| composition | bond length [Å], lab-measured |
|---|---|
| NaNO2 (Immm, I, for Na-O, 498 K) | 2.51 |
| GaSb (F-43m, zinc blende, for Ga-Sb) | 2.638 |
| ZnF2 (P42/mnm, rutile, four equatorial bonds of octahedron, for Zn-F) | 2.046 |
| V3O5 (P2/c, low-temperature monoclinic, V(11)-O(12), for V-O, 298 K) | 1.924 |